What is the band gap of Cu₂SiS₃? It is approximately 2.56 eV.

Pentamolybdenum trisilicide (Mo₅Si₃) is metallic, so its band gap is 0 eV.